Q: What heat of adsorption has been measured for W ((110) face, initial value, falls with coverage, for CO, 300 to 1100 K)?
A: 80.7 kcal/mol.

Q: What heat of adsorption has been measured for Pt ((111) face, bond energy relative to gaseous O atom, for O)?
A: 83.5 kcal/mol.

Task: give the experimental result for Ir ((111) face, M-H bond energy, relative to free H atoms, derived from H2 desorption energy, for H).
Answer: heat of adsorption 58 kcal/mol

Task: give the experimental result for W ((110) face, bcc, for N).
Answer: heat of adsorption 155 kcal/mol

Q: What heat of adsorption has been measured for Mn (film, for H2)?
A: 12 kcal/mol.

Q: What heat of adsorption has been measured for Mo ((100) face, low coverage, dissociative adsorption, for H2)?
A: 24 kcal/mol.

Q: What heat of adsorption has been measured for Mn2O3 (chemisorption, low coverage, surface pre-oxidized in oxygen, for H2, 298 K)?
A: 30 kcal/mol.

Q: What heat of adsorption has been measured for W (dilute layer, chemisorption, for N2)?
A: 85 kcal/mol.

Q: What heat of adsorption has been measured for W (initial heat, per gram atom adsorbed, for Cs)?
A: 64 kcal/mol.

Q: What heat of adsorption has been measured for Ni ((111) face, molecular adsorption, low coverage, for NO)?
A: 25 kcal/mol.

Q: What heat of adsorption has been measured for Ir ((210) face, initial, low coverage (maximum value), for Xe)?
A: 7.2 kcal/mol.

Task: give the experimental result for Ni (for H).
Answer: heat of adsorption 12 kcal/mol

Task: give the experimental result for C (powder, graphite, graphitized carbon black, isosteric heat, for cis-hept-3-ene).
Answer: heat of adsorption 9.1 kcal/mol

Q: What heat of adsorption has been measured for C (powder, graphite, graphitized carbon black, isosteric heat, for cis-1,4-dimethylcyclohexane)?
A: 10.6 kcal/mol.

Q: What heat of adsorption has been measured for Mn2O3 (initial heat, oxidized surface, slightly oxygen-deficient, for CO2, 298 K)?
A: 23 kcal/mol.

Q: What heat of adsorption has been measured for Pd ((110) face, M-H bond energy, relative to free H atoms, derived from H2 desorption energy, for H)?
A: 64 kcal/mol.